Mo0.97Nb0.03Si2 (I4/mmm, polycrystal, C11b, 1 at.% Nb alloy) was studied experimentally, and its Vickers hardness equals 729 kgf/mm².
As measured, W (fully recrystallized bulk, 300 K) is found to have a Vickers hardness of 351 kgf/mm².
Ni (polycrystal, fully annealed, high purity) was studied experimentally, and its Vickers hardness equals 64 kgf/mm².
Fe80P20 (amorphous) was studied experimentally, and its Vickers hardness equals 755 kgf/mm².
SiC (ceramic, sintered, 0.5% free carbon, 298 K) was studied experimentally, and its Vickers hardness equals 2690 kgf/mm².
As measured, TaB2 is found to have a Vickers hardness of 2500 kgf/mm².
TiN (cubic, load 50-1000 g) was studied experimentally, and its Vickers hardness equals 2400 kgf/mm².
As measured, Ni (film, electroplated bright nickel test block, 100 gf load) is found to have a Vickers hardness of 647 kgf/mm².
TiN (film, PVD coating) was studied experimentally, and its Vickers hardness equals 2000 kgf/mm².
Mg (polycrystal, powder metallurgy, blend-press-sinter, grain size 60 um) was studied experimentally, and its Vickers hardness equals 37 kgf/mm².
As measured, SiO2 (amorphous, fused silica) is found to have a Vickers hardness of 540 kgf/mm².
Hg6Si2O7 (edgarbaileyite, average, 100 g load) was studied experimentally, and its Vickers hardness equals 192 kgf/mm².
Pt0.678Rh0.322 (polycrystal, annealed, typical value, composition converted from wt%) was studied experimentally, and its Vickers hardness equals 115 kgf/mm².
As measured, TiC0.99 is found to have a Vickers hardness of 2700 kgf/mm².
As measured, FeOOH (goethite, 100 g load, average, natural mineral) is found to have a Vickers hardness of 667 kgf/mm².
Fe3O4 (film, approximate; columnar outer layer of plasma electrolytic oxide coating on 304 stainless steel, Cr- and Ni-deficient) was studied experimentally, and its Vickers hardness equals 600 kgf/mm².
Ir (polycrystal, 99.93% pure, vacuum annealed 1.5 h at 2000 C, 1273 K) was studied experimentally, and its Vickers hardness equals 97 kgf/mm².
As measured, Ag0.972Pt0.028 (polycrystal, annealed) is found to have a Vickers hardness of 33 kgf/mm².
Rh (99.6% pure, vacuum annealed at 1600 C, 1273 K) was studied experimentally, and its Vickers hardness equals 52 kgf/mm².
As measured, Pr is found to have a Vickers hardness of 37 kgf/mm².
WC was studied experimentally, and its Vickers hardness equals 2000 kgf/mm².
Rh0.9Cu0.1 (microhardness HV0.02) was studied experimentally, and its Vickers hardness equals 373 kgf/mm².
Cd (film, electrodeposited coating, typical value) was studied experimentally, and its Vickers hardness equals 80 kgf/mm².
TiN was studied experimentally, and its Vickers hardness equals 1990 kgf/mm².
As measured, Mg87.5Ca5Ni7.5 (amorphous, melt-spun metallic glass) is found to have a Vickers hardness of 176 kgf/mm².
W2C was studied experimentally, and its Vickers hardness equals 2200 kgf/mm².
As measured, Ni (film, electroplated bright nickel test block, 25 gf load) is found to have a Vickers hardness of 602 kgf/mm².
Ag3AsS3 (proustite, natural mineral, 100 g load) was studied experimentally, and its Vickers hardness equals 123 kgf/mm².
As measured, FeB (microhardness of phase grains in Fe-B alloy) is found to have a Vickers hardness of 1850 kgf/mm².
As measured, Fe3C (approximate) is found to have a Vickers hardness of 800 kgf/mm².
WC (hexagonal, 298 K) was studied experimentally, and its Vickers hardness equals 2100 kgf/mm².
As measured, Mo2C is found to have a Vickers hardness of 1700 kgf/mm².